GaN (hexagonal, isotropic Voigt average from measured single-crystal stiffnesses) | measured | bulk modulus 193 GPa
AgBr (295 K) | measured | bulk modulus 37.8 GPa
CsBr (Pm-3m, CsCl structure, adiabatic, 300 K) | measured | bulk modulus 15.36 GPa
Sn (tetragonal, 298 K) | measured | bulk modulus 55.4 GPa
Mg3Al2Si3O12 (Ia-3d, pyrope, garnet, adiabatic, 298 K) | measured | bulk modulus 177 GPa
(Mg0.6Fe0.4)2SiO4 (Fd-3m, ringwoodite, isothermal) | measured | bulk modulus 183 GPa
LiBr (Fm-3m, NaCl type, mean cation polyhedral modulus, equals crystal's by symmetry) | measured | bulk modulus 25.7 GPa
MgO (Fm-3m, rock salt, isothermal, converted from adiabatic, 293 K) | measured | bulk modulus 161.03 GPa
B12As2 (rhombohedral (icosahedral), Vinet equation-of-state fit, up to 47 GPa, 298 K) | measured | bulk modulus 150 GPa
Na (isothermal, 195 K) | measured | bulk modulus 6.72 GPa
W (300 K) | measured | bulk modulus 323.2 GPa
Mg1.8Fe0.2SiO4 (Pnma, olivine, adiabatic, 1500 K) | measured | bulk modulus 107.8 GPa
MoS2 | measured | bulk modulus 53.4 GPa
Al (from single-crystal elastic constants, 293 K) | measured | bulk modulus 81.3 GPa
Au | measured | bulk modulus 176.6 GPa
Fe3Al2Si3O12 (almandine, 298 K) | measured | bulk modulus 190 GPa
Cu0.518Zn0.482 (from single-crystal elastic constants, 298 K) | measured | bulk modulus 116.1 GPa
RbF (298 K) | measured | bulk modulus 27.3 GPa
EuSe (298 K) | measured | bulk modulus 52 GPa
ZnSe | measured | bulk modulus 64.57 GPa
W (soft) | measured | bulk modulus 310 GPa
ZnO (P63mc, zincite, adiabatic) | measured | bulk modulus 141.1 GPa
Nd (α, 298 K) | measured | bulk modulus 31.8 GPa
NaF (Pm-3m, B2, high-pressure phase, extrapolated to zero pressure) | measured | bulk modulus 103 GPa